Measured properties

formula, source, thermal conductivity [W/(m K)]
"Fe3O4 (polycrystal, magnetite, 298 K)", experimental, 5.1
Fe (273 K), experimental, 87.9
"TiO2 (at theoretical density, 1273 K)", experimental, 3.3
"Cr2N (P63/mmc, Fe2N type)", experimental, 22.5
"Sb2Te3 (film, cross-plane of film, total, along film normal, 316 K)", experimental, 1.52
"Mo (bcc, 773 K)", experimental, 123
"Fe0.879Si0.121 (6.5 wt% Si, 304 K)", experimental, 18.9
"Pb0.999In0.001Te (polycrystal, lattice part, n-type, spark plasma sintered, 300 K)", experimental, 1.9
"Zr0.25Nb0.25Ti0.25V0.25C (Fm-3m, ceramic, rock-salt, hot-pressed, some porosity and nanoplates, 298 K)", experimental, 15.3
Si3N4 (ceramic), experimental, 60
"BeO (ceramic, density 2.90 g/cm3, not fully dense)", experimental, 250
"Bi2Te2.7Se0.3 (film, n-type, nanocrystalline, 60 nm grains, annealed at 250 C, 300 K)", experimental, 0.8
"CsBi4Te6 (polycrystal, undoped pressed pellets, >97% dense, approximate, 298 K)", experimental, 1.5
"UN (Fm-3m, rocksalt, 1273 K)", experimental, 25.9
Fe (473 K), experimental, 63.5
"Ti1.008S2 (lattice part, in-plane direction of sample, in the basal plane, 660 K)", experimental, 1.8